Measured properties

In the laboratory, Fe3Si (ordered Fe3Al type, A site, 4 Fe and 4 Si neighbours, for Fe, 298 K) shows a hyperfine field of 198 kOe.